GaP (298 K) | experimental | Knoop hardness 845 kgf/mm²
SiC (HK 50) | experimental | Knoop hardness 2580 kgf/mm²
CaF2 (500 g load) | experimental | Knoop hardness 158 kgf/mm²
Al2SiO4F2 (topaz, 100 g load) | experimental | Knoop hardness 1340 kgf/mm²
TaC (HK 50) | experimental | Knoop hardness 1550 kgf/mm²
TiB2 | experimental | Knoop hardness 3000 kgf/mm²
CaF2 (500 g load, along [100]) | experimental | Knoop hardness 158.3 kgf/mm²
La0.18Y1.82O3 (ceramic, cubic) | experimental | Knoop hardness 730 kgf/mm²
UBe13 (arc-melted) | experimental | Knoop hardness 960 kgf/mm²
Si ((110) face, 100 g load, average over indenter directions) | experimental | Knoop hardness 964 kgf/mm²
Fe2O3 (hematite, 100 g load) | experimental | Knoop hardness 750 kgf/mm²
Al (polycrystal, annealed) | experimental | Knoop hardness 24 kgf/mm²
BeO (100 g load) | experimental | Knoop hardness 1300 kgf/mm²
AuSn2 | experimental | Knoop hardness 121 kgf/mm²
CaLa18S28 (I-43d, ceramic, Th3P4 type, 90 La2S3:10 CaS composition) | experimental | Knoop hardness 570 kgf/mm²
KBr | experimental | Knoop hardness 6 kgf/mm²